Experimental results

Researchers measured Mg0.845Fe0.152SiO3 (orthorhombic pyroxene, 298 K) and found that its elastic constant C33 is 205.7 GPa.
When BaTiO3 (tetragonal, 296 K) is measured, the elastic constant C33 is 151 GPa.
When Hg (rhombohedral, adiabatic, 83 K) is measured, the elastic constant C33 is 50.5 GPa.
Researchers measured MgSiO3 (protoenstatite, 298 K) and found that its elastic constant C33 is 246 GPa.